B4C (ceramic, hot-pressed armor-grade) | experimental | longitudinal speed of sound 14080 m/s
AlN (thickness extensional mode) | experimental | longitudinal speed of sound 10400 m/s
Ag (approximate typical value, 298 K) | experimental | longitudinal speed of sound 3700 m/s
Au (typical value) | experimental | longitudinal speed of sound 3200 m/s
Ba2NaNb5O15 (orthorhombic mm2, along c) | experimental | longitudinal speed of sound 6250 m/s
ZnO (P63mc, wurtzite, thickness extensional, piezoelectrically stiffened, along c) | experimental | longitudinal speed of sound 6400 m/s
Bi6Cu2Se3.4Cl0.6O6 (polycrystal) | experimental | longitudinal speed of sound 2928 m/s
(Pb(In0.5Nb0.5)O3)0.27(Pb(Mg0.3333Nb0.6667)O3)0.40(PbTiO3)0.33 ([001]c-poled, c33D mode, along [001]) | experimental | longitudinal speed of sound 4571 m/s
Si | experimental | longitudinal speed of sound 8429 m/s
Eu2O3 (from Debye sound velocity with bulk modulus 147 GPa and density 7.42 g/cm3) | experimental | longitudinal speed of sound 5181 m/s
SiO2 (quartz, average P-wave velocity of mineral) | experimental | longitudinal speed of sound 6050 m/s
Al2O3 (ceramic, sintered, density 3.66 g/cm3, 295 K) | experimental | longitudinal speed of sound 9900 m/s
Er (P63/mmc, hexagonal close-packed) | experimental | longitudinal speed of sound 3100 m/s
UPt3 (hexagonal, along b) | experimental | longitudinal speed of sound 3993 m/s
GaAs (along [001], 4 K) | experimental | longitudinal speed of sound 4730 m/s
Ti2SC (211 MAX phase) | experimental | longitudinal speed of sound 8180 m/s
PbNb2O6 (ceramic, piezoelectric transducer ceramic) | experimental | longitudinal speed of sound 3300 m/s
Ti2AlN (211 MAX phase) | experimental | longitudinal speed of sound 8553 m/s
Ru (hcp) | experimental | longitudinal speed of sound 6534 m/s
Ni (quasi-longitudinal, bicrystal grain 2, transverse to the interface) | experimental | longitudinal speed of sound 5760 m/s
SrHfO3 (ceramic, orthorhombic perovskite, 91% dense, 298 K) | experimental | longitudinal speed of sound 6118 m/s
PbS (Fm-3m, rock salt, along [100], 300 K) | experimental | longitudinal speed of sound 4080 m/s
NaCl (rock salt, natural rock salt sample, 283 K) | experimental | longitudinal speed of sound 4580 m/s
TiO2 (P42/mnm, rutile, from elastic constants, along [100]) | experimental | longitudinal speed of sound 8014 m/s
TiS2 (along c) | experimental | longitudinal speed of sound 4383 m/s
NaAlSi3O8 (albite, isotropic average, natural mineral) | experimental | longitudinal speed of sound 6060 m/s
LiNa5Mo9O30 (dielectric axis Y, along c) | experimental | longitudinal speed of sound 4780 m/s
Si (typical value) | experimental | longitudinal speed of sound 8490 m/s
La (hexagonal, 293 K) | experimental | longitudinal speed of sound 2770 m/s
CdS (along c) | experimental | longitudinal speed of sound 4500 m/s
SiO2 (quartz, X-cut, along a, 298 K) | experimental | longitudinal speed of sound 5700 m/s
SiO2 (amorphous, silica glass) | experimental | longitudinal speed of sound 5970 m/s